Reported measurements

compound	density (experimental) [g/cm³]
Ca2CuO3 (Immm, directly measured density)	4.28
In2Te3 (β, 300 K)	5.73
AlSb (F-43m, zincblende)	4.23
CdP4 (P21/c, monoclinic)	3.9
Pa (body-centred tetragonal, X-ray density)	15.37
Er2(SO4)3 (Pbcn)	3.64
H2SeO4 (given as specific gravity)	2.95
Fe(ReO4)2(H2O)4	3.64
Be3P2 (α)	2.25
NiSeO3(H2O)2 (P21/c, ahlfeldite, measured specific gravity)	3.37
CaTiO3 (perovskite, natural mineral, 2.2 wt% rare-earth oxides, 1.7% Fe2O3)	4.03
Zn (specific gravity relative to water, 293 K)	7.14
Tm (288 to 298 K)	9.35
C (polycrystal, graphite, pyrolytic graphite, highly oriented)	2.2
SnNi5.62Se2 (tetragonal, calculated from X-ray cell)	7.942
Cu4GeS4 (monoclinic, from X-ray cell)	4.789